Values from experiment

Sb (metallic, hexagonal) by measurement -> density 6.684 g/cm³
Co3Ta (Pm-3m, α, Cu3Au type, X-ray density, metastable phase) by measurement -> density 12.25 g/cm³
Se (hexagonal (grey)) by measurement -> density 4.8 g/cm³
In by measurement -> density 7.2 g/cm³
ZnS (cubic) by measurement -> density 4.08 g/cm³
YCa4O(BO3)3 by measurement -> density 3.269 g/cm³
Cu2B2Cl2O4(H2O)4 (P4/nmm, bandylite) by measurement -> density 2.81 g/cm³
PdTe2 (P-3m1, Cd(OH)2 (C6) type) by measurement -> density 8.33 g/cm³
Nb (bcc) by measurement -> density 8.5 g/cm³
Al7(BO3)(SiO4)3O3 (dumortierite, natural massive gem material) by measurement -> density 3.3 g/cm³
Cu2Ba14In4N7 (monoclinic, from X-ray cell) by measurement -> density 5.481 g/cm³
CdGa2Te4 (I-4, thiogallate type, X-ray density) by measurement -> density 5.771 g/cm³
GeTe (approximate) by measurement -> density 6.2 g/cm³
Ce (Fm-3m, fcc, 288 K) by measurement -> density 6.9 g/cm³
LiCaAlF6 (P-31c, lightly Cr-doped) by measurement -> density 2.99 g/cm³
SmMn2O5 (Pbam) by measurement -> density 6.25 g/cm³
ZrO2 (monoclinic) by measurement -> density 5.73 g/cm³
Ba(N5)(NO3)(H2O)3 (100 K) by measurement -> density 2.592 g/cm³
K1.28Pt4Ge4 (I4/mcm, tetragonal, directly measured, not X-ray density) by measurement -> density 10.79 g/cm³
Zn (hexagonal, 450 K) by measurement -> density 7.032 g/cm³
Mg2CaCl6(H2O)12 (tachydrite) by measurement -> density 1.66 g/cm³
BaAl4Fe8O19 (P63/mmc, magnetoplumbite-type hexaferrite) by measurement -> density 4.787 g/cm³
Sn (I41/amd, β (white), X-ray density, 299 K) by measurement -> density 7.2867 g/cm³
SiO2 (tridymite M (monoclinic)) by measurement -> density 2.27 g/cm³
Sb2O3 (senarmontite, specific gravity, natural mineral, 298 K) by measurement -> density 5.5 g/cm³
(NH4)2MoOBr5 (Pnma, X-ray density) by measurement -> density 3.29 g/cm³
Al2SiO4F2 (topaz, natural gem, from specific gravity) by measurement -> density 3.56 g/cm³
CaBa(CO3)2 (barytocalcite, calculated from X-ray cell) by measurement -> density 3.65 g/cm³
HgTe (F-43m, zincblende) by measurement -> density 8.08 g/cm³
ThSiO4 (thorite) by measurement -> density 6.668 g/cm³
SnS by measurement -> density 5.2 g/cm³
MgNd6Ge2S14 (hexagonal, calculated from lattice parameters) by measurement -> density 4.832 g/cm³